Measured properties

formula	unit cell (measured)
Zr(SO4)2 (triclinic)	a = 8.6 Å, b = 5.5 Å, c = 10.7 Å
PbCe2S4 (I-43d, cubic, Th3P4 type)	a = 8.705 Å
Li2.604Mn1.134Ni2.262O5.588 (R-3m, powder, N-layered, quenched from oxygen anneal)	a = 2.916 Å, c = 14.324 Å
Ti (P6/mmm, high-pressure hexagonal, high-pressure form retained at atmospheric pressure, 298 K)	a = 4.625 Å, c = 2.813 Å
AgInSe2 (R-3m, α-NaFeO2 type, high-pressure phase, metastable at 1 bar, 300 K)	a = 3.947 Å, c = 19.884 Å
Na2CuFeF7 (monoclinic weberite variant)	a = 12.46 Å, b = 7.363 Å, c = 12.93 Å
SiO2 (α-tridymite, face-centred orthorhombic cell, California specimen, possibly impure)	a = 9.91 Å, b = 17.18 Å, c = 81.57 Å
PbHfO3 (orthorhombic perovskite, pseudo-monoclinic perovskite subcell, a = b, not the orthorhombic cell, 293 K)	a = 4.136 Å
RbBa2GeS4Cl (monoclinic)	a = 9.686 Å, b = 8.595 Å, c = 12.269 Å
Sr1.95Na0.02FeMoO6 (I4/m, polycrystal, double perovskite, tetragonal I4/m, 83.57% Fe/Mo order, Na content by ICP, 298 K)	a = 5.571 Å, c = 7.899 Å
Tb0.75B6 (metal-deficient limit of homogeneity range)	a = 4.105 Å
(NH4)2Mn(SO4)2(H2O)6 (Tutton salt, monoclinic)	b = 12.66 Å